Values from experiment

formula & method & Young's modulus [GPa] \\
\hline
Al2O3 (R-3c, polycrystal, alpha, 99.5% pure fiber, 98% dense, tensile modulus) & experiment & 390 \\
MoS2 (bulk, in the basal plane) & experiment & 240 \\
Cu (commercial-purity copper CA110) & experiment & 119 \\
C (Fd-3m, diamond) & experiment & 1144.6 \\
(ZrO2)0.97(Y2O3)0.03 (polycrystal, tetragonal, 298 K) & experiment & 200 \\
Si (film, polysilicon, 1.9 um thick) & experiment & 174 \\
W (2673 K) & experiment & 220 \\
BaTiO3 (ceramic, piezoelectric ceramic, 298 K) & experiment & 110 \\
U (polycrystal, α, extruded, 298 K) & experiment & 202 \\
Al2O3 (film, α, thermally grown scale on Kanthal APM) & experiment & 356 \\
Nb2O5 (ceramic, hot pressed, approximate, 1273 K) & experiment & 125 \\
Sn (white) & experiment & 54.4 \\
SiO2 (amorphous, fused silica, small strain, 293 K) & experiment & 73 \\
(ZrO2)0.97(Y2O3)0.03 (ceramic, tetragonal, commercial dental 3Y-TZP) & experiment & 206.3 \\
Pu (polycrystal, α, cast metal, 298 K) & experiment & 82 \\
TiC (ceramic, 1273 K) & experiment & 410 \\